Reported measurements

In the laboratory, Mg2SiO4 (forsterite) shows an elastic constant C23 of 71 GPa.
In the laboratory, (NH4)2BeF4 (220 K) shows an elastic constant C23 of 11.7 GPa.
In the laboratory, CaSO4 (anhydrite, 298 K) shows an elastic constant C23 of 32 GPa.
In the laboratory, BaMgF4 (293 K) shows an elastic constant C23 of 35.8 GPa.
In the laboratory, Co2SiO4 (400 K) shows an elastic constant C23 of 101.8 GPa.
In the laboratory, KY(WO4)2 (dielectric axes frame, X=Nm, Y=Ng, Z=Np) shows an elastic constant C23 of 60.9 GPa.
According to lab measurements, BaSO4 (barite, 298 K) has an elastic constant C23 of 32.8 GPa.
In the laboratory, U (α, 298 K) shows an elastic constant C23 of 107.91 GPa.
According to lab measurements, Mg1.84Fe0.16SiO4 (olivine, 298 K) has an elastic constant C23 of 72 GPa.
In the laboratory, (NH4)2BeF4 (290 K) shows an elastic constant C23 of 12.3 GPa.
According to lab measurements, Mn2SiO4 (400 K) has an elastic constant C23 of 90.6 GPa.
In the laboratory, CaMgSi2O6 (diopside, 298 K) shows an elastic constant C23 of 57 GPa.
According to lab measurements, FeSiO3 (ferrosilite, orthorhombic pyroxene, 298 K) has an elastic constant C23 of 55 GPa.
In the laboratory, Mg2SiO4 (forsterite (olivine), 298 K) shows an elastic constant C23 of 73 GPa.
According to lab measurements, Al2SiO5 (sillimanite) has an elastic constant C23 of 158.6 GPa.
According to lab measurements, FeSiO3 (ferrosilite (orthorhombic pyroxene), 298 K) has an elastic constant C23 of 55 GPa.